Values from experiment

By experiment, one obtains for Ca2.72Na1.28Al5.04Si6.96O24(CO3)0.68Cl0.32 (scapolite, linear P-V fit) a bulk modulus of 86 GPa.

By experiment, one obtains for I a bulk modulus of 7.692 GPa.

By experiment, one obtains for Mg (P63/mmc, hcp) a bulk modulus of 36.89 GPa.

Measurements on CsCl (Pm-3m, cesium chloride, from stiffness constants) yield a bulk modulus of 18.27 GPa.

By experiment, one obtains for Mg3.58Al0.84Si3.58O12 (majorite-pyrope garnet, isothermal) a bulk modulus of 164.2 GPa.

Measurements on MgO (Fm-3m, periclase, adiabatic, 298 K) yield a bulk modulus of 162.5 GPa.

By experiment, one obtains for Rb (derived from single-crystal elastic constants, 78 K) a bulk modulus of 2.9 GPa.

By experiment, one obtains for Ti (isothermal, 500 K) a bulk modulus of 103 GPa.

Measurements on Zr yield a bulk modulus of 102.8 GPa.

By experiment, one obtains for Tm2O3 (1269 K) a bulk modulus of 114 GPa.

Measurements on SiO2 (quartz, 300 K) yield a bulk modulus of 38 GPa.

By experiment, one obtains for MgSi2O4(OH)2 (phase D, isothermal, compression to 65 GPa, 298 K) a bulk modulus of 151.4 GPa.

Measurements on SiO2 (amorphous, fused silica, adiabatic, 298 K) yield a bulk modulus of 37 GPa.

By experiment, one obtains for Co (ε) a bulk modulus of 190.2 GPa.

Measurements on TeO2 yield a bulk modulus of 46 GPa.

By experiment, one obtains for KI (isothermal, 295 K) a bulk modulus of 11.51 GPa.